Sr (at 578 nm, in vacuum) by measurement -> extinction coefficient 2.13
Al (at 10000 nm, 298 K) by measurement -> extinction coefficient 89.8
Y2O3 (at 60 nm) by measurement -> extinction coefficient 0.542
Al (at 563.5 nm) by measurement -> extinction coefficient 6.846
Cu (at 365 nm) by measurement -> extinction coefficient 1.95
TiN (at 3.15 nm, near absorption edge, low-absorption side) by measurement -> extinction coefficient 0.00049
Si (amorphous, at 620 nm, hydrogenated a-Si:H) by measurement -> extinction coefficient 0.217
W (at 1239.8 nm) by measurement -> extinction coefficient 4.32